Table 4. Band gap of some solids
Material	Eg (eV)
Nb0.6Ir0.4	0
iridium diarsenide (IrAs2)	1.0